Pd2SnTm has no bandgap: it is a metal. Tl2S5 has a 1.5 eV bandgap.